{"formula": "Eu0.013Si5.85Al0.137O0.163N7.837 (P63/m, powder, β-SiAlON (β-Si3N4 type), six equal bonds, mixed N/O site, dilute Eu in channel, for Eu-N)", "source": "measured", "bond length [Å]": 2.4932}
{"formula": "Y (P63/mmc, A3 (hcp), shorter of two near-neighbour distances, for Y-Y, 298 K)", "source": "measured", "bond length [Å]": 3.551}
{"formula": "CeCo2Si2 (I4/mmm, ThCr2Si2 type, for Si-Si)", "source": "measured", "bond length [Å]": 2.505}
{"formula": "Gd0.18Co0.82 (amorphous, film, sputtered film 350 A thick, for Co-Co)", "source": "measured", "bond length [Å]": 2.5}
{"formula": "MnF3 (medium bond of three distinct Mn-F distances, along [001], for Mn-F)", "source": "measured", "bond length [Å]": 1.9}
{"formula": "UAsS (P4/nmm, PbFCl type, for As-As)", "source": "measured", "bond length [Å]": 2.742}
{"formula": "MnB2 (AlB2 type, for B-B)", "source": "measured", "bond length [Å]": 1.736}
{"formula": "NiP3 (Im-3, skutterudite, for Ni-P)", "source": "measured", "bond length [Å]": 2.28}
{"formula": "Mg2SiO4 (Pnma, forsterite, mean over Mg(2) octahedron, for Mg-O, 1873 K)", "source": "measured", "bond length [Å]": 2.193}
{"formula": "TbOBr (P4/nmm, PbFCl type, for Tb-O)", "source": "measured", "bond length [Å]": 2.348}
{"formula": "VF5 (mean of the 4 short bonds in MF6 octahedra, for V-F)", "source": "measured", "bond length [Å]": 1.69}
{"formula": "Ni3V2O8 (mean M-X distance, for Ni-O)", "source": "measured", "bond length [Å]": 2.059}
{"formula": "BaAg2Sn2 (I4/mmm, ThCr2Si2 type, for Sn-Sn)", "source": "measured", "bond length [Å]": 2.81}
{"formula": "Na2UO4 (Fmmm, β, shorter uranyl bond (2x), for U-O)", "source": "measured", "bond length [Å]": 1.93}
{"formula": "Gd (P63/mmc, hcp, for Gd-Gd, 298 K)", "source": "measured", "bond length [Å]": 3.58}
{"formula": "InSb (F-43m, zincblende, for In-Sb)", "source": "measured", "bond length [Å]": 2.81}
{"formula": "FeCO3 (R-3c, siderite, uncorrected for riding motion, for C-O)", "source": "measured", "bond length [Å]": 1.2869}
{"formula": "Sb (R-3m, A7, intra-layer, for Sb-Sb)", "source": "measured", "bond length [Å]": 2.908}
{"formula": "Ta4SiTe4 (Pbam, shortest of several, for Ta-Ta)", "source": "measured", "bond length [Å]": 2.97}
{"formula": "Na2MnCl4 (Pbam, Sr2PbO4 type, shortest of the Na-Cl distances, for Na-Cl)", "source": "measured", "bond length [Å]": 2.799}
{"formula": "Ne (Fm-3m, fcc, for Ne-Ne, 20 K)", "source": "measured", "bond length [Å]": 3.2}
{"formula": "Zr0.74Y0.26O1.87 (cubic, for Y-O)", "source": "measured", "bond length [Å]": 2.31}
{"formula": "TbNiC2 (for C-Ni)", "source": "measured", "bond length [Å]": 1.947}
{"formula": "KOH (NaCl type, for K-O)", "source": "measured", "bond length [Å]": 2.89}